Experimental results

- MgCO3 (magnesite, along a, 297 to 773 K): linear thermal expansion coefficient (experimental) 6.8 10⁻⁶/K
- PbMoO4 (I41/a, powder, scheelite, in the basal plane, 623 K): linear thermal expansion coefficient (experimental) 16 10⁻⁶/K
- Ag (fcc, 83 to 273 K): linear thermal expansion coefficient (experimental) 17 10⁻⁶/K
- ZrC (293 to 973 K): linear thermal expansion coefficient (experimental) 6 10⁻⁶/K
- Nd0.9Sr0.1CoO3 (Pnma, ceramic, orthorhombic GdFeO3-type perovskite, average on heating in air, oxygen content 3-delta): linear thermal expansion coefficient (experimental) 24 10⁻⁶/K
- La2Ni0.5Cu0.5O4 (mean value, 293 to 1273 K): linear thermal expansion coefficient (experimental) 13 10⁻⁶/K
- NbC (293 to 973 K): linear thermal expansion coefficient (experimental) 7 10⁻⁶/K
- SiO2 (quartz, along c): linear thermal expansion coefficient (experimental) 7.5 10⁻⁶/K
- Zr2O(PO4)2 (Cmce, β, orthorhombic, mean linear, from cell parameters, 298 to 1273 K): linear thermal expansion coefficient (experimental) 1.7 10⁻⁶/K
- Si3N4 (amorphous, film, 300 K): linear thermal expansion coefficient (experimental) 2.8 10⁻⁶/K
- Al (polycrystal, 99.5% pure, as cast): linear thermal expansion coefficient (experimental) 24 10⁻⁶/K
- SrO (cubic, 293 to 923 K): linear thermal expansion coefficient (experimental) 14 10⁻⁶/K
- ZrW2O8 (α (cubic), 20 to 430 K): linear thermal expansion coefficient (experimental) -8.7 10⁻⁶/K
- Sb (along c): linear thermal expansion coefficient (experimental) 17 10⁻⁶/K
- ZrSiO4 (I41/amd, zircon, average over directions): linear thermal expansion coefficient (experimental) 4.5 10⁻⁶/K
- Cu (648 to 773 K): linear thermal expansion coefficient (experimental) 20 10⁻⁶/K